Measured properties

[measured] Al2O3 (film, 100 nm thick): breakdown field = 16000 kV/cm